compound & method & standard entropy [J/(mol K)] \\
\hline
MgO (microcrystalline) & experiment & 27.91 \\
KFe3AlSi3O10(OH)2 (annite, 298.15 K) & experiment & 415 \\
Bi4Ta2O11 (298.15 K) & experiment & 449.6 \\
NaAlSi3O8 (albite, 298.15 K) & experiment & 207.15 \\
Cu8GeS6 (α, 298 K) & experiment & 536.3 \\
(UO2)2Cl3 (298 K) & experiment & 276.1 \\
GaSe (P63/mmc, 298 K) & experiment & 70.3 \\
TmCl3(H2O)6 (298 K) & experiment & 399.6 \\
RbClO4 (298 K) & experiment & 164 \\
FeSiO3 (orthorhombic) & experiment & 94 \\
Cd (298 K) & experiment & 51.75 \\
AlI3 (298 K) & experiment & 188 \\
NaAlSiO4 (298 K) & experiment & 124.3 \\
CsO2 (298 K) & experiment & 142 \\
Pu (α) & experiment & 56.1 \\
Fe(OH)3 (amorphous) & experiment & 106.7 \\
BeF2 (α, 298 K) & experiment & 53.35 \\
BN (P63/mmc, hexagonal, B12 type, 298 K) & experiment & 15.37 \\
Ca3Al2Si3O12 (grossularite, 298.15 K) & experiment & 254.68 \\
BaI2 (298 K) & experiment & 165 \\
NaBH4 (298.15 K) & experiment & 101.39 \\
CdTe (cubic, 298 K) & experiment & 95.2 \\
Al6Si2O13 (mullite, calorimetric, excludes configurational entropy of Al-Si disorder, 298 K) & experiment & 254.56 \\
KAl(SO4)2 & experiment & 204.47 \\
CuO (from free-energy function at 298.15 K, 298.15 K) & experiment & 42.6 \\
Mg2V2O7 (298 K) & experiment & 200 \\
IrBr3 (298.15 K) & experiment & 127.6 \\
NaF (cubic, 298 K) & experiment & 51.2 \\
Al2O3 (alpha, 298.15 K) & experiment & 50.92 \\
GeSe2 (hexagonal, 298 K) & experiment & 112.5 \\
MoO2 (298 K) & experiment & 49.97 \\
MoOF4 (P21/c, 298 K) & experiment & 151 \\